SiO2 (α-quartz, in-plane clamped (partially clamped) plate, in the basal plane) | lab-measured | static permittivity 4.5
RbBr | lab-measured | static permittivity 4.8
Al2O3 (ceramic) | lab-measured | static permittivity 9.82
La2O3 (film, single-crystal thin film) | lab-measured | static permittivity 30
Ba5Nb4O15 (ceramic, at microwave frequencies) | lab-measured | static permittivity 40
K0.47Na0.53NbO3 (clamped (constant strain), poled along pseudocubic [001], along c) | lab-measured | static permittivity 211.4
TeO2 (tetragonal 422, along c, 298 K) | lab-measured | static permittivity 25
Ba4Sm9.3333Ti17.1Sn0.9O54 (ceramic, at 4.1 GHz) | lab-measured | static permittivity 76